In the laboratory, Zr2Rh (approximate, annealed 1 h at 900 C after liquid quenching) shows a superconducting temperature of 11 K.
According to lab measurements, BiSr2CaCu2O7 (Bi-1212, highest reported, ideal formula) has a superconducting temperature of 102 K.
According to lab measurements, NbC0.83 (Fm-3m, B1) has a superconducting temperature of 2.4 K.
In the laboratory, YBa2Cu3O6.8 shows a superconducting temperature of 80 K.